According to lab measurements, La3Ta0.5Ga5.5O14 (P321, langasite type, along a, 298 K) has a static permittivity of 19.6.

In the laboratory, SiO2 (amorphous, film, wet thermal oxide, at 1 MHz) shows a static permittivity of 3.82.

According to lab measurements, BaTiO3 (amorphous, film, plasma-enhanced MOCVD film) has a static permittivity of 30.

According to lab measurements, SiO2 (quartz, at 50 Hz to 5 MHz, in the basal plane) has a static permittivity of 4.5.

In the laboratory, Ba3MnNb2O9 (ceramic, perovskite, at 9.3 GHz) shows a static permittivity of 39.

In the laboratory, Pb0.85La0.15TiO3 (film, sol-gel film on Pt) shows a static permittivity of 210.

According to lab measurements, PbZn0.0667Nb0.1333Zr0.4Ti0.4O3 (at 1 kHz, poled) has a static permittivity of 2219.

In the laboratory, S (polycrystal, cast, aged, at 400 MHz) shows a static permittivity of 3.9.

In the laboratory, Al2O3 (R-3c, ceramic, α (corundum), 99% Al2O3 ceramic, 1273 K) shows a static permittivity of 11.4.

In the laboratory, Al2O3 (film, 8.5 nm ALD film on InGaAs, approximate value) shows a static permittivity of 8.4.

According to lab measurements, BaTiO3 (unclamped, along c, 298 K) has a static permittivity of 129.

In the laboratory, Bi1.92Sr0.08Zn0.64Nb1.36O7 (ceramic, microwave frequency) shows a static permittivity of 76.

In the laboratory, CdIn2S4 shows a static permittivity of 17.

In the laboratory, KH2AsO4 (tetragonal, point group -42m, clamped, along c) shows a static permittivity of 19.

According to lab measurements, KF (Fm-3m, NaCl structure, 300 K) has a static permittivity of 5.51.

In the laboratory, CdSe (unclamped, at 10 kHz, along c, 298 K) shows a static permittivity of 10.65.

According to lab measurements, NiO (298 K) has a static permittivity of 11.75.

According to lab measurements, KNbO3 (orthorhombic, unclamped, along a, 298 K) has a static permittivity of 160.

According to lab measurements, La0.6667TiO3 (ceramic, at microwave frequency) has a static permittivity of 65.

In the laboratory, CuO shows a static permittivity of 13.

According to lab measurements, BaTiO3 (approximate value, 293 K) has a static permittivity of 1500.

In the laboratory, Ca(La0.875Nd0.125)4Ti4O15 (at microwave frequency) shows a static permittivity of 43.4.

In the laboratory, Sr6Ta2O11 (face-centered cubic) shows a static permittivity of 14.3.

In the laboratory, Ca0.7Nd0.3Ti0.7Ga0.15Al0.15O3 (ceramic, at microwave frequency) shows a static permittivity of 45.

According to lab measurements, Sm0.5Li0.15Na0.35TiO3 (ceramic, at microwave frequency) has a static permittivity of 95.

According to lab measurements, CaMg(CO3)2 (R-3, dolomite) has a static permittivity of 6.8.

According to lab measurements, Si (previously published value) has a static permittivity of 11.74.

In the laboratory, Li2B4O7 (constant strain (clamped), along c, 298 K) shows a static permittivity of 8.07.

In the laboratory, Li3Mg2NbO6 (ceramic, at microwave frequency) shows a static permittivity of 16.8.

According to lab measurements, Zr0.034Hf0.966TiO4 (ceramic, at 9.9 GHz) has a static permittivity of 34.1.

According to lab measurements, Li2ZnTi3O8 (ceramic, microwave frequency, molten-salt powder, sintered at 975 C) has a static permittivity of 26.68.

In the laboratory, LiAlSiO4 (ceramic, β-eucryptite, 99% dense, sintered with 3% Li2O-GeO2 glass) shows a static permittivity of 5.5.